Experiments find that Np (Im-3m, γ) has a melting point of 910 K.

Experiments find that AlN (under moderate nitrogen pressure, uncorrected pyrometer data) has a melting point of 3100 K.

Experiments find that HCl (cubic) has a melting point of 158.91 K.

Experiment gives HfC a melting point of 4160 K.

Experiments find that ReF6 (bcc) has a melting point of 291.7 K.

Experiment gives CaC2 a melting point of 2673 K.

Experiment gives Ti3O5 (B (high-temperature solid)) a melting point of 2047 K.

Experiments find that Cs3NiCl5 has a melting point of 820 K.

Experiments find that Fe2SiO4 (fayalite, slightly incongruent) has a melting point of 1490 K.

Experiment gives ZnGeP2 a melting point of 1300 K.

Experiment gives POI3 a melting point of 325 K.

Experiments find that Na2K (incongruent (peritectic)) has a melting point of 280.02 K.